Q: What unit cell has been measured for Ir (293 K)?
A: a = 3.839 Å.

Task: give the experimental result for CsGa(SO4)2(H2O)12 (Pa-3, β-alum).
Answer: unit cell a = 12.419 Å

Q: What unit cell has been measured for Li2Mg2Si2S6?
A: a = 6.168 Å, c = 6.624 Å.

Task: give the experimental result for MnSb (P63/mmc, NiAs type, 298 K).
Answer: unit cell a = 4.14 Å, c = 5.789 Å

Task: give the experimental result for PbS (Fm-3m, galena, 544 K).
Answer: unit cell a = 5.967 Å

Q: What unit cell has been measured for ErNiO3 (orthorhombic)?
A: a = 5.16 Å, b = 5.514 Å, c = 7.381 Å.

Task: give the experimental result for Tl2CrO4 (Pmcn setting).
Answer: unit cell a = 5.91 Å, b = 10.727 Å, c = 7.91 Å

Task: give the experimental result for Bi2O3 (Fm-3m, δ).
Answer: unit cell a = 5.66 Å

Q: What unit cell has been measured for GdCo3H2.2?
A: a = 5.023 Å, c = 27.31 Å.

Task: give the experimental result for Pb5Sb8S17 (plagionite).
Answer: unit cell a = 13.45 Å, b = 11.81 Å, c = 19.94 Å

Task: give the experimental result for Zr6Co16Si7 (Fm-3m, Mg6Cu16Si7 type).
Answer: unit cell a = 11.417 Å

Task: give the experimental result for Na1.67Mg0.67Al10.33O17 (β''-alumina).
Answer: unit cell a = 5.61 Å, c = 33.54 Å

Q: What unit cell has been measured for Ce6Al3.33S14 (Ce6Al3.33S14 type)?
A: a = 10.02 Å, c = 6.08 Å.

Q: What unit cell has been measured for EuCrO3 (orthorhombic)?
A: b = 5.513 Å.

Task: give the experimental result for AgInSe2 (I-42d, chalcopyrite, 300 K).
Answer: unit cell a = 6.09 Å

Task: give the experimental result for La9.66Si5BO26 (P63/m, apatite).
Answer: unit cell a = 9.63 Å, c = 7.196 Å

Q: What unit cell has been measured for LaCrO3 (orthorhombic)?
A: b = 5.515 Å.

Q: What unit cell has been measured for K2Hg(SCN)4 (monoclinic)?
A: a = 11.06 Å, b = 9.24 Å, c = 13.21 Å.

Task: give the experimental result for NaCdNi2F7 (Fd-3m, pyrochlore).
Answer: unit cell a = 10.25 Å

Task: give the experimental result for Sn2OSO4 (tetragonal).
Answer: unit cell a = 10.93 Å, c = 8.931 Å

Q: What unit cell has been measured for Sr2Sm8(SiO4)6O2 (P63/m, apatite)?
A: a = 9.51 Å, c = 7.02 Å.

Q: What unit cell has been measured for PbS (cubic)?
A: a = 5.932 Å.

Task: give the experimental result for PbSnS2 (teallite).
Answer: unit cell a = 4.05 Å, b = 4.29 Å, c = 11.35 Å

Q: What unit cell has been measured for K2ZrSi3O9(H2O) (kostylevite)?
A: a = 13.171 Å, b = 11.717 Å, c = 6.565 Å.

Q: What unit cell has been measured for CoFe2O4 (Fd-3m, powder, spinel)?
A: a = 8.388 Å.

Task: give the experimental result for TaB2 (hexagonal).
Answer: unit cell a = 3.098 Å

Task: give the experimental result for (NO)Zr(NO3)5 (I41/a).
Answer: unit cell a = 13.705 Å, c = 25.358 Å

Q: What unit cell has been measured for Zn(NH3)6I2 (K2PtCl6 type)?
A: a = 10.96 Å.

Q: What unit cell has been measured for SmCo4B4 (P42/n, cell with tripled c, 298 K)?
A: a = 7.038 Å, c = 11.437 Å.

Q: What unit cell has been measured for Ba2ScUO6 (ordered perovskite)?
A: a = 8.49 Å.

Task: give the experimental result for CaFCl (P4/nmm, rorisite).
Answer: unit cell a = 3.89 Å, c = 6.81 Å

Task: give the experimental result for AgBr (Fm-3m, rock salt, 298 K).
Answer: unit cell a = 5.755 Å